formula & method & activation energy of diffusion [kcal/mol] \\
\hline
Ta (bcc, <0.15 at% O, below 400 °C, for O) & experiment & 25.5 \\
Cu (for H, 720 to 1200 K) & experiment & 9.286 \\
Nb (for Nb) & experiment & 96 \\
Ni0.897Mo0.103 (for Ni) & experiment & 79.6 \\
KAl2(AlSi3O10)(OH)2 (muscovite, radiogenic argon, above 300 C, for Ar) & experiment & 55.8 \\
Ni (self-diffusion, for Ni) & experiment & 66.8 \\
Ti (polycrystal, beta, high-energy term of two-exponential fit, for Nb, 1273 to 1873 K) & experiment & 73 \\
Ni (polycrystal, for Ni, 1423 to 1673 K) & experiment & 69.8 \\